Laboratory data

Q: What elastic constant C44 has been measured for Zn (hexagonal, 298 K)?
A: 40 GPa.

Task: give the experimental result for SnTe (Fm-3m, rock salt, 300 K).
Answer: elastic constant C44 11.33 GPa

Q: What elastic constant C44 has been measured for KCl (Fm-3m, sylvite)?
A: 6.42 GPa.

Task: give the experimental result for Y (P63/mmc, hcp, adiabatic, 300 K).
Answer: elastic constant C44 24.31 GPa

Q: What elastic constant C44 has been measured for NaBrO3 (298 K)?
A: 15.1 GPa.

Task: give the experimental result for CdTe (F-43m, zincblende).
Answer: elastic constant C44 20.95 GPa

Q: What elastic constant C44 has been measured for RbCl (Fm-3m, NaCl structure, adiabatic, 4.2 K)?
A: 4.93 GPa.

Task: give the experimental result for ReO3 (Pm-3m, ReO3 type, 303 K).
Answer: elastic constant C44 68 GPa

Task: give the experimental result for CsH2AsO4 (tetragonal).
Answer: elastic constant C44 6.66 GPa

Task: give the experimental result for ZnSe (F-43m, zincblende, 298 K).
Answer: elastic constant C44 40 GPa

Task: give the experimental result for Fe (Im-3m, α (bcc), adiabatic, 298 K).
Answer: elastic constant C44 117 GPa

Task: give the experimental result for AgBr (cubic, 298 K).
Answer: elastic constant C44 7.25 GPa

Task: give the experimental result for Mg0.84Fe0.16SiO3 (orthorhombic).
Answer: elastic constant C44 83.1 GPa

Task: give the experimental result for Mg1.84Fe0.16SiO4 (olivine, 298 K).
Answer: elastic constant C44 63.8 GPa

Task: give the experimental result for Al (Fm-3m, fcc).
Answer: elastic constant C44 28.3 GPa

Task: give the experimental result for NaI (Fm-3m, NaCl type, 298 K).
Answer: elastic constant C44 7.42 GPa

Task: give the experimental result for RbI (300 K).
Answer: elastic constant C44 2.79 GPa

Task: give the experimental result for NiS (antiferromagnetic semimetal phase, below the first-order transition).
Answer: elastic constant C44 41 GPa

Q: What elastic constant C44 has been measured for Mo (Im-3m, bcc (A2))?
A: 107 GPa.

Q: What elastic constant C44 has been measured for Na (bcc, 150 K)?
A: 5.9 GPa.

Q: What elastic constant C44 has been measured for KBr (1003 K)?
A: 4.1 GPa.

Q: What elastic constant C44 has been measured for CsBr (220 K)?
A: 8.09 GPa.

Task: give the experimental result for Cu (cubic, 298 K).
Answer: elastic constant C44 75 GPa

Q: What elastic constant C44 has been measured for Bi (trigonal, 298 K)?
A: 11.5 GPa.